Laboratory data

According to lab measurements, Si (cubic) has an elastic constant C44 of 81 GPa.
In the laboratory, MgO (Fm-3m, rocksalt) shows an elastic constant C44 of 155 GPa.
According to lab measurements, Sn (tetragonal, adiabatic, 468 K) has an elastic constant C44 of 17 GPa.
In the laboratory, Fe (low reliability, 300 K) shows an elastic constant C44 of 117.83 GPa.
In the laboratory, AlN (P63mc, wurtzite) shows an elastic constant C44 of 122.9 GPa.
In the laboratory, CsF (Fm-3m, rocksalt) shows an elastic constant C44 of 7.58 GPa.
According to lab measurements, Ba2NaNb5O15 (constant electric field) has an elastic constant C44 of 65 GPa.
According to lab measurements, CaF2 (cubic, 298 K) has an elastic constant C44 of 33.9 GPa.
In the laboratory, SiO2 (α-quartz, adiabatic, constant electric field, 298 K) shows an elastic constant C44 of 58.2 GPa.
In the laboratory, NiO (Fm-3m, NaCl-type) shows an elastic constant C44 of 110 GPa.
In the laboratory, SiO2 (α-quartz, constant electric field) shows an elastic constant C44 of 58.2 GPa.
In the laboratory, MgAl2O4 (Fd-3m, spinel, adiabatic, natural crystal before heat treatment, 298 K) shows an elastic constant C44 of 156.6 GPa.
In the laboratory, CoO (Fm-3m, NaCl structure) shows an elastic constant C44 of 80 GPa.
In the laboratory, CsBr (adiabatic, 300 K) shows an elastic constant C44 of 7.47 GPa.
According to lab measurements, Ca3Al2Si3O12 (grossular garnet, 600 K) has an elastic constant C44 of 99.8 GPa.
According to lab measurements, MgO (cubic) has an elastic constant C44 of 151.4 GPa.
According to lab measurements, Nb (bcc, 298 K) has an elastic constant C44 of 28.7 GPa.
According to lab measurements, PbS (cubic) has an elastic constant C44 of 24.8 GPa.
According to lab measurements, (NH4)2BeF4 (230 K) has an elastic constant C44 of 9.19 GPa.
According to lab measurements, RbI (Fm-3m, rocksalt, low-temperature limit) has an elastic constant C44 of 2.9 GPa.
In the laboratory, CdS shows an elastic constant C44 of 14 GPa.
According to lab measurements, InSb (F-43m, zincblende, 300 K) has an elastic constant C44 of 30.71 GPa.
In the laboratory, Na (cubic, adiabatic, 298 K) shows an elastic constant C44 of 4.2 GPa.
According to lab measurements, InSb has an elastic constant C44 of 31.32 GPa.